Experimental results

- Si (n-type Si, with NiSi): Schottky barrier for electrons (experimental) 0.66 eV
- CdS (n-type, highest reported value, with Pb, 300 K): Schottky barrier for electrons (experimental) 0.59 eV
- Si (amorphous, film, n-type, hydrogenated glow-discharge a-Si, with Pt): Schottky barrier for electrons (experimental) 1.1 eV
- Si ((100) face, n-type, (100) silicide, 6-fold coordinated interface, with NiSi2): Schottky barrier for electrons (experimental) 0.4 eV
- Si (amorphous, film, glow-discharge deposited, undoped n-type, approximate, with Pt): Schottky barrier for electrons (experimental) 0.94 eV
- Si ((111) face, approximate; silicide formed by annealing V film at 500-550 C, with VSi2): Schottky barrier for electrons (experimental) 0.64 eV
- Si (thick diode, with Al): Schottky barrier for electrons (experimental) 0.72 eV
- SiO2 (amorphous, film, with Al): Schottky barrier for electrons (experimental) 3.1 eV